Experimental results

Measurements on Ag (for Cd, 865 to 1210 K) yield a diffusion prefactor D0 of 0.44 cm²/s.